{"formula": "V6Ga5 (δ, hexagonal)", "source": "lab-measured", "unit cell": "a = 8.51 Å, c = 5.19 Å"}
{"formula": "GdAl3 (P63/mmc, SnNi3 type)", "source": "lab-measured", "unit cell": "a = 6.308 Å, c = 4.589 Å"}
{"formula": "CaY2Mn2Ge3O12 (Ia-3d, powder, garnet)", "source": "lab-measured", "unit cell": "a = 12.475 Å"}
{"formula": "Pb2Bi2S5 (cosalite, axis setting with short axis along b)", "source": "lab-measured", "unit cell": "a = 23.84 Å, b = 4.048 Å, c = 19.044 Å"}
{"formula": "LuCl3(H2O)6 (298 K)", "source": "lab-measured", "unit cell": "a = 9.545 Å, b = 6.452 Å, c = 7.798 Å"}
{"formula": "Sr2(BN2)Cl (orthorhombic)", "source": "lab-measured", "unit cell": "c = 9.208 Å"}
{"formula": "Na2BeF4 (γ (orthorhombic))", "source": "lab-measured", "unit cell": "a = 4.89 Å, b = 10.9 Å, c = 6.56 Å"}
{"formula": "Y3Al2 (tetragonal)", "source": "lab-measured", "unit cell": "a = 8.258 Å, c = 7.702 Å"}
{"formula": "Sb2O4", "source": "lab-measured", "unit cell": "a = 5.424 Å, b = 11.76 Å, c = 4.804 Å"}
{"formula": "Mg6Fe2(OH)16CO3(H2O)4 (pyroaurite)", "source": "lab-measured", "unit cell": "a = 6.19 Å, c = 46.54 Å"}
{"formula": "CaB2Si2O8 (danburite, 1183 K)", "source": "lab-measured", "unit cell": "a = 8.101 Å, b = 8.801 Å, c = 7.786 Å"}
{"formula": "GdS (Fm-3m, NaCl structure)", "source": "lab-measured", "unit cell": "a = 5.56 Å"}
{"formula": "Hg0.6Pb0.4Ba2Ca2Cu3O8 (P4/mmm, tetragonal)", "source": "lab-measured", "unit cell": "a = 3.842 Å, c = 15.818 Å"}
{"formula": "Cs3PrF7 (cubic)", "source": "lab-measured", "unit cell": "a = 9.92 Å"}
{"formula": "Bi2NdTi1.5W0.5O9 (powder, orthorhombic Aurivillius m=2)", "source": "lab-measured", "unit cell": "a = 5.401 Å, b = 5.39 Å, c = 24.839 Å"}
{"formula": "PrBa2Cu2.55Ni0.45O7 (ceramic, oxygen content 7-δ)", "source": "lab-measured", "unit cell": "a = 3.904 Å, b = 3.915 Å, c = 11.674 Å"}